Measured properties

SiO2 (amorphous, 298.15 K) by measurement -> formation enthalpy -903 kJ/mol
WO2 (298 K) by measurement -> formation enthalpy -560 kJ/mol
NaIO3 (298 K) by measurement -> formation enthalpy -470 kJ/mol
Tl2CS3 (298 K) by measurement -> formation enthalpy -88 kJ/mol
CoP (rhomb, 298 K) by measurement -> formation enthalpy -126 kJ/mol
Fe2TiO5 (pseudobrookite, 298 K) by measurement -> formation enthalpy -1750 kJ/mol
K2TiBr6 by measurement -> formation enthalpy -1490 kJ/mol
PbS (298 K) by measurement -> formation enthalpy -97 kJ/mol
CrF2 (298 K) by measurement -> formation enthalpy -780 kJ/mol
LaCl3 by measurement -> formation enthalpy -1080 kJ/mol
SnI2 (monoclinic) by measurement -> formation enthalpy -144 kJ/mol
Na2UO4 (α, 298.15 K) by measurement -> formation enthalpy -1900 kJ/mol
SrSe (298.15 K) by measurement -> formation enthalpy -406 kJ/mol
BaMnO4 (298 K) by measurement -> formation enthalpy -1230 kJ/mol
Cu2O (cubic) by measurement -> formation enthalpy -169 kJ/mol
Be(OH)2 (α, 298.15 K) by measurement -> formation enthalpy -902 kJ/mol